Laboratory data

| composition | band gap [eV], measured |
|---|---|
| MgSiN2 (X-ray emission and absorption) | 5.6 |
| AgAlSnSe4 (tetragonal) | 1.85 |
| Ga0.5In0.5P (film, ordered alloy, alternating GaP and InP monolayers on {111}) | 1.84 |
| Sn (Fd-3m, α (diamond structure), zero-gap, direct, 298 K) | 0.0 |